Reported measurements

Experiments find that TiB2 (film, phase in multiphase electroexplosion-alloyed layer on steel) has a unit cell of a = 3.032 Å. Experiments find that PtP2 (Pa-3, pyrite type) has a unit cell of a = 5.697 Å.